Cu2O (cubic, 298 K) | measured | linear thermal expansion coefficient 0 10⁻⁶/K
Nb (298 to 1273 K) | measured | linear thermal expansion coefficient 7.8 10⁻⁶/K